Laboratory data

[lab-measured] KOH (298 K): heat capacity = 65 J/(mol K)
[lab-measured] NaAlSi2O6 (jadeite, 298 K): heat capacity = 174 J/(mol K)
[lab-measured] C (Fd-3m, diamond): heat capacity = 6.25 J/(mol K)
[lab-measured] SiC (α (6H)): heat capacity = 27.6 J/(mol K)
[lab-measured] Au (291 K): heat capacity = 26.8 J/(mol K)
[lab-measured] Bi2O3 (285 to 370 K): heat capacity = 118 J/(mol K)
[lab-measured] MoO3 (298 K): heat capacity = 74 J/(mol K)
[lab-measured] NH4Cl (Pm-3m, CsCl type, 298 K): heat capacity = 86.7 J/(mol K)
[lab-measured] Na2SO4 (298.15 K): heat capacity = 130.8 J/(mol K)
[lab-measured] HgO (298 K): heat capacity = 44.06 J/(mol K)
[lab-measured] NaBr (cubic, 298 K): heat capacity = 51.2 J/(mol K)
[lab-measured] Pt (273 K): heat capacity = 25.63 J/(mol K)
[lab-measured] Na2CO3(H2O)10: heat capacity = 511 J/(mol K)
[lab-measured] S (α, mean over 0-100 C, 273 to 373 K): heat capacity = 23.4 J/(mol K)
[lab-measured] Sr (Fm-3m, fcc, 293 K): heat capacity = 26.8 J/(mol K)
[lab-measured] Pt (273 K): heat capacity = 26 J/(mol K)
[lab-measured] Cu (electrolytic copper): heat capacity = 24.8 J/(mol K)
[lab-measured] Mg (P63/mmc, hcp, 293 K): heat capacity = 24.7 J/(mol K)
[lab-measured] KCN (298 K): heat capacity = 66.3 J/(mol K)
[lab-measured] KCl (sylvite, 298 K): heat capacity = 51.3 J/(mol K)